Laboratory data

By experiment, one obtains for Bi (shock-induced, T is initial temperature, 292 K) a transition pressure of 27 kbar.
Measurements on CdS (P63mc, wurtzite, to NaCl structure) yield a transition pressure of 26 kbar.
By experiment, one obtains for Hg (β, body-centered tetragonal, to orthorhombic γ, 298 K) a transition pressure of 120 kbar.
By experiment, one obtains for Te (trigonal, semiconductor to metal transition, approximate) a transition pressure of 40 kbar.
Measurements on Yb (bcc, to hcp, approximate, 300 K) yield a transition pressure of 300 kbar.
Measurements on TeO2 (P41212, paratellurite, to orthorhombic P2_12_12_1 phase) yield a transition pressure of 9 kbar.
By experiment, one obtains for Sm0.8Pr0.2S0.8Se0.2 (polycrystal, NaCl type, semiconducting, to metallic phase, discontinuous, 300 K) a transition pressure of 8.4 kbar.
By experiment, one obtains for H2O (ice I, to ice II, at I-II-III triple point, 238.45 K) a transition pressure of 2.1 kbar.
Measurements on SmS (semiconducting, to collapsed metallic phase, same structure, increasing pressure, 298 K) yield a transition pressure of 6.5 kbar.
By experiment, one obtains for Ge (Fd-3m, diamond, to beta-Sn structure) a transition pressure of 100 kbar.
Measurements on InAs (F-43m, zincblende, to rocksalt structure, 298 K) yield a transition pressure of 70 kbar.
Measurements on H2O (ice Ih, to ice II, 238 K) yield a transition pressure of 2.1 kbar.
Measurements on InSb (F-43m, zinc blende, to white tin structure) yield a transition pressure of 25 kbar.
Measurements on BaTiO3 (tetragonal, ferroelectric to cubic paraelectric phase, 296 K) yield a transition pressure of 20 kbar.
Measurements on Cs (III, to Cs IV, 298 K) yield a transition pressure of 43 kbar.
Measurements on Li (Im-3m, bcc, to a high-pressure form of unknown structure, 296 K) yield a transition pressure of 70 kbar.